Experimental results

formula	shear modulus (measured) [GPa]
CaCO3 (R-3c, calcite, aggregate average from elastic constants)	32.8
CaO (Fm-3m, rock salt, Hill average of single-crystal constants, 298 K)	81.4
Al2O3 (ceramic, 99.9% pure, sintered)	159
Al (sqrt(C44(C11-C12)/2) from single-crystal constants, 300 K)	25.4
KCl (Fm-3m, rock salt, Hill average from single-crystal elastic constants, 295 K)	9.44
V (Im-3m, bcc)	46.6
MoSi2	191
C (polycrystal, diamond, 298 K)	533
Al68.7Pd21.7Mn9.6 (icosahedral quasicrystal, 298 K)	65
BaO (Fm-3m, rock salt, Hill average from single-crystal constants, 298 K)	35.55
Pt0.826Rh0.174 (10 wt% Rh, 673 K)	72.1
C (amorphous, film)	32
Ti (α, 300 K)	42
SmAlO3 (perovskite, isotropic aggregate value)	123
SiO2 (amorphous)	29.9
TiN	173